- FeCl3 (R-3): Néel temperature (experimental) 10 K
- MnN (tetragonally distorted NaCl-type): Néel temperature (experimental) 650 K
- FeS: Néel temperature (experimental) 613 K
- Sr2CuO2Cl2 (tetragonal, approximate): Néel temperature (experimental) 250 K
- CoO (Fm-3m, NaCl type): Néel temperature (experimental) 291 K
- V6O13 (polycrystal, approximate): Néel temperature (experimental) 55 K
- FeSn2 (I4/mcm, CuAl2 type (C16)): Néel temperature (experimental) 384 K
- Sm3Ga5O12 (Ia-3d, garnet, one of two different samples): Néel temperature (experimental) 0.97 K
- FePO4 (α, trigonal): Néel temperature (experimental) 24 K
- CePd2Si2: Néel temperature (experimental) 9 K
- BiCoO3 (P4mm, powder, tetragonal perovskite): Néel temperature (experimental) 470 K
- SrFe2As2 (Fe sublattice ordering, undoped parent): Néel temperature (experimental) 220 K
- Na0.33V2O5 (β): Néel temperature (experimental) 24 K
- Fe3BO5 (ludwigite, onset of order on Fe triad sites only; further magnetic transitions at 74 and 50 K): Néel temperature (experimental) 112 K
- NaNiF3: Néel temperature (experimental) 156 K
- HoAgSn (P63/mmc, CaIn2 type): Néel temperature (experimental) 15 K